CaCO3 (calcite, 273 K) | measured | heat capacity 76 J/(mol K)
Sn (white tin, 298 K) | measured | heat capacity 26.3 J/(mol K)
Cu2O (298.15 K) | measured | heat capacity 61.51 J/(mol K)
Cu2Sb (298 K) | measured | heat capacity 81 J/(mol K)
Fe (300 K) | measured | heat capacity 25.7 J/(mol K)
ZrCl4 (298 K) | measured | heat capacity 119.8 J/(mol K)
Be (hcp) | measured | heat capacity 16.99 J/(mol K)
PbO | measured | heat capacity 46 J/(mol K)
CuBr (F-43m, zincblende, 298 K) | measured | heat capacity 54.74 J/(mol K)
Ba | measured | heat capacity 27 J/(mol K)
Cu2S (chalcocite, 299 K) | measured | heat capacity 79.2 J/(mol K)
Ti2O3 (298 K) | measured | heat capacity 95.92 J/(mol K)